Laboratory data

Measurements on SiO2 (β2 tridymite, mean from room temperature, includes phase transitions, 298 to 773 K) yield a linear thermal expansion coefficient of 19.35 10⁻⁶/K.

By experiment, one obtains for W (298 to 373 K) a linear thermal expansion coefficient of 4.5 10⁻⁶/K.

Measurements on Au (nominal value, 300 K) yield a linear thermal expansion coefficient of 15 10⁻⁶/K.

By experiment, one obtains for Si3N4 (β, mean coefficient) a linear thermal expansion coefficient of 3 10⁻⁶/K.

By experiment, one obtains for Al2O3 (film, thermally grown oxide) a linear thermal expansion coefficient of 8 10⁻⁶/K.

By experiment, one obtains for Mn (α, 293 K) a linear thermal expansion coefficient of 22.6 10⁻⁶/K.

Measurements on Tl (approximate, 298 K) yield a linear thermal expansion coefficient of 28 10⁻⁶/K.

Measurements on NaF (Fm-3m, rock-salt, 8.755 K) yield a linear thermal expansion coefficient of 0.009 10⁻⁶/K.

By experiment, one obtains for Cd (polycrystal, directional average of measured single-crystal data, 200 K) a linear thermal expansion coefficient of 29.8 10⁻⁶/K.

Measurements on Y3Al5O12 (Ia-3d, garnet, 300 K) yield a linear thermal expansion coefficient of 6.1 10⁻⁶/K.

Measurements on TiO2 (P42/mnm, ceramic, rutile) yield a linear thermal expansion coefficient of 8 10⁻⁶/K.

By experiment, one obtains for NaMgF3 (neighborite, mean linear, averaged over directions, 273 to 373 K) a linear thermal expansion coefficient of 34 10⁻⁶/K.

By experiment, one obtains for Si3N4 (ceramic, pressureless sintered, approximate, 293 to 1273 K) a linear thermal expansion coefficient of 3.5 10⁻⁶/K.

By experiment, one obtains for BiB3O6 (along b, 298 to 573 K) a linear thermal expansion coefficient of 50.4 10⁻⁶/K.

By experiment, one obtains for NaAlSi2O6 (jadeite, along c, 297 to 1073 K) a linear thermal expansion coefficient of 6.3 10⁻⁶/K.

By experiment, one obtains for HfN (3.1% porosity, 293 to 1373 K) a linear thermal expansion coefficient of 6.9 10⁻⁶/K.